Researchers measured LiNbO3 (at 1152 nm, trigonal, d22) and found that its second-harmonic coefficient is 2.1 pm/V. When AgGaSe2 (d36, for mid-IR use) is measured, the second-harmonic coefficient is 33 pm/V. When TeO2 (at 1064 nm, tetragonal, d14) is measured, the second-harmonic coefficient is 0.41 pm/V. Researchers measured LiTaO3 (d22) and found that its second-harmonic coefficient is 1.7 pm/V. Researchers measured CsH2AsO4 (at 1060 nm, d36) and found that its second-harmonic coefficient is 0.402 pm/V. Researchers measured RbTiOAsO4 (at 1064 nm, d33, measured relative to KDP d36) and found that its second-harmonic coefficient is 12.1 pm/V. When K3Li2Nb5O15 (at 1064 nm, tetragonal, class 4mm, d15) is measured, the second-harmonic coefficient is 5.45 pm/V. Researchers measured TeO2 (P41212, at 659 nm, α, d14, near resonance with band gap) and found that its second-harmonic coefficient is 4.32 pm/V. Researchers measured CuBr (F-43m, at 1060 nm, zincblende, d14) and found that its second-harmonic coefficient is 9.2 pm/V. Researchers measured YCa4O(BO3)3 (at 1064.2 nm, d13) and found that its second-harmonic coefficient is -0.71 pm/V. Researchers measured LiInS2 (at 10600 nm, d31, measured relative to GaAs d36) and found that its second-harmonic coefficient is 6.1 pm/V. When KNbO3 (d33) is measured, the second-harmonic coefficient is -19.5 pm/V. Researchers measured KNbO3 (at 1064 nm, orthorhombic, d15) and found that its second-harmonic coefficient is 12.5 pm/V. Researchers measured Gd2(MoO4)3 (at 1060 nm, orthorhombic, d32) and found that its second-harmonic coefficient is 2.3 pm/V. Researchers measured LiNbO3 (at 1313 nm, d33, absolute value, 5 mol% MgO-doped) and found that its second-harmonic coefficient is 20.3 pm/V. Researchers measured LiNbO3 (R3c, at 1313 nm, d31, congruent composition) and found that its second-harmonic coefficient is 3.2 pm/V. Researchers measured LiNbO3 (R3c, d15) and found that its second-harmonic coefficient is -4.35 pm/V. Researchers measured CdGeAs2 (at 10600 nm, d36, absolute value, measured relative to GaAs) and found that its second-harmonic coefficient is 217 pm/V. When CdHg(SCN)4 (at 1060 nm, tetragonal, d36) is measured, the second-harmonic coefficient is 1.52 pm/V. When BiB3O6 (at 1079.5 nm, d16) is measured, the second-harmonic coefficient is 2.8 pm/V. Researchers measured LiIO3 (at 806 nm, d31) and found that its second-harmonic coefficient is 5.2 pm/V. Researchers measured Ba2NaNb5O15 (d32) and found that its second-harmonic coefficient is -13.22 pm/V. When LiNbO3 (d31) is measured, the second-harmonic coefficient is -4.3 pm/V. When RbTiOPO4 (at 1064 nm, d24) is measured, the second-harmonic coefficient is 4 pm/V. When PbS2O6(H2O)4 (at 694 nm, d11) is measured, the second-harmonic coefficient is 0.15 pm/V. Researchers measured HgS (at 10600 nm, trigonal, d11) and found that its second-harmonic coefficient is 40.85 pm/V. Researchers measured MgBaF4 (at 1064 nm, d31, relative to d11 of SiO2) and found that its second-harmonic coefficient is 0.021 pm/V. Researchers measured KNbO3 (d32) and found that its second-harmonic coefficient is -12.1 pm/V. When KNbO3 (at 1064 nm, d15, sign uncertain) is measured, the second-harmonic coefficient is -11.3 pm/V. Researchers measured AgGaS2 (at 1060 nm, tetragonal, d36) and found that its second-harmonic coefficient is 17.5 pm/V. When BaGa4Se7 (d13) is measured, the second-harmonic coefficient is 20.4 pm/V. When LiB3O5 (d15) is measured, the second-harmonic coefficient is 0.7 pm/V.